Laboratory data

C (graphite, liquid metal, with In, 1273 K) | measured | work of adhesion 0.105 J/m²
NbB2 (liquid metal, in argon, with Co) | measured | work of adhesion 3.46 J/m²
Al2O3 (R-3c, (0001) face, α, liquid metal, in vacuum, with Pd) | measured | work of adhesion 1.52 J/m²
Al2O3 (liquid metal, with Pb, 1173 K) | measured | work of adhesion 0.13 J/m²